Measured properties

| compound | linear thermal expansion coefficient [10⁻⁶/K], experimental |
|---|---|
| SiC (100 K) | 0.3 |
| Al2O3 (ceramic, pure alumina, approximate) | 7 |
| Zr5Si3 | 8.1 |
| NH4Cr(SO4)2(H2O)12 (293 to 323 K) | 10.6 |
| Nb0.019Ta0.981 (provisional smoothed values, annealed, 2400 K) | 8.8 |
| Fe2B (I4/mcm, CuAl2 type, 473 to 873 K) | 7.65 |
| B2O3 (amorphous, 373 K) | 14.4 |
| AlOOH (boehmite, along c, 300 K) | 0.7 |
| U (orthorhombic, along a, 400 K) | 24 |
| Se (hexagonal, in the basal plane, 300 K) | 74 |
| Mg2SiO4 (ceramic, forsterite, 293 to 1273 K) | 10.6 |
| LiTaO3 (along c) | 4.1 |
| Al2O3 (polycrystal, α, fibre) | 8.5 |
| LiNbO3 (along c, 400 K) | 2 |
| Lu2Si2O7 (thortveitite, type C, Ce-doped, along b) | 4.9 |
| S (Fddd, alpha orthorhombic, 286 to 323 K) | 74.33 |
| Se (in the basal plane) | 74 |
| KAlSi2O6 (leucite, non-cubic, mean linear coefficient, 273 to 473 K) | 13 |
| B4C (mean over a temperature range) | 5.5 |
| HfW1.70V0.30O7.85 (cubic, 350 to 573 K) | -3.4 |
| Na2Si2O5 (amorphous) | 16 |
| Lu2(WO4)3 (orthorhombic, along c, 473 to 1073 K) | -5.74 |
| Ta2O5 (β, 300 K) | 2.4 |
| SiC (298 to 1273 K) | 6 |